When Fe (Fm-3m, γ, for C) is measured, the activation energy of diffusion is 142 kJ/mol.
Researchers measured Ag (for Ge) and found that its activation energy of diffusion is 153 kJ/mol.
Researchers measured Al (fcc, for Al) and found that its activation energy of diffusion is 135 kJ/mol.
When SiC (F-43m, β, lattice diffusion, for C, 2133 to 2503 K) is measured, the activation energy of diffusion is 841 kJ/mol.
When Al0.8483Zn0.1517 (polycrystal, for Zn, 585 to 782 K) is measured, the activation energy of diffusion is 113 kJ/mol.
Researchers measured Zn (hcp, for Zn, along c, 513 to 691 K) and found that its activation energy of diffusion is 92 kJ/mol.
Researchers measured Fe (Im-3m, α (bcc), for C) and found that its activation energy of diffusion is 76 kJ/mol.
When Zr (α, chemical diffusion, 1.15 at% Pu, for Pu, 973 to 1073 K) is measured, the activation energy of diffusion is 272 kJ/mol.
When CoO (polycrystal, for Co, 1073 to 1623 K) is measured, the activation energy of diffusion is 144 kJ/mol.
When TmPO4 (I41/amd, zircon structure, 3He, synthetic, for He) is measured, the activation energy of diffusion is 125 kJ/mol.
Researchers measured YbPO4 (I41/amd, zircon structure, 3He, synthetic, for He) and found that its activation energy of diffusion is 116 kJ/mol.
Researchers measured Nb0.90U0.10 (polycrystal, for Nb, 1973 to 2173 K) and found that its activation energy of diffusion is 421 kJ/mol.